Laboratory data

## Be (hexagonal, along c, 298 K)
Lab-measured results
linear thermal expansion coefficient: 8.7 10⁻⁶/K

## TiO2 (along c, 670 to 1073 K)
Lab-measured results
linear thermal expansion coefficient: 10.8 10⁻⁶/K

## ZrC0.70 (298 to 1273 K)
Lab-measured results
linear thermal expansion coefficient: 7.42 10⁻⁶/K

## Cs (mean, mostly over 0-100 C)
Lab-measured results
linear thermal expansion coefficient: 97 10⁻⁶/K